In the laboratory, Gd2Ti2O7 (Fd-3m, pyrochlore, approximate) shows a Curie-Weiss temperature of -10 K.
In the laboratory, V2O3 (metallic phase above 168 K) shows a Curie-Weiss temperature of -600 K.
In the laboratory, TbIr2Si2 (P) shows a Curie-Weiss temperature of 13 K.
According to lab measurements, Ba2MnUO6 (Fm-3m, (NH4)3FeF6 type, fit from 77 to 1200 K) has a Curie-Weiss temperature of -5 K.
According to lab measurements, PuF4 (ZrF4 type) has a Curie-Weiss temperature of -270 K.
According to lab measurements, NiCl2 has a Curie-Weiss temperature of 68.2 K.
In the laboratory, CoO (face-centred cubic) shows a Curie-Weiss temperature of -280 K.
According to lab measurements, Co3O4 (Fd-3m, spinel) has a Curie-Weiss temperature of -110 K.
According to lab measurements, YBa2Cu3O7 (Curie-Weiss fit with temperature-independent term, above Tc) has a Curie-Weiss temperature of -38.7 K.
In the laboratory, Pr (P63/mmc, α (dhcp), polycrystal or directional average) shows a Curie-Weiss temperature of 0 K.
In the laboratory, Ga0.91Mn0.09N (P63mc, wurtzite, 9% Mn) shows a Curie-Weiss temperature of -12.5 K.
In the laboratory, Sm3Ni7B2 (P6/mmm) shows a Curie-Weiss temperature of 29 K.
In the laboratory, FeSn2 (I4/mcm) shows a Curie-Weiss temperature of -230 K.
According to lab measurements, Na2NiCoF7 has a Curie-Weiss temperature of -88 K.
In the laboratory, RbMnCrF6 (Fd-3m, RbNiCrF6 type) shows a Curie-Weiss temperature of -73.9 K.
According to lab measurements, MnSb has a Curie-Weiss temperature of 563 K.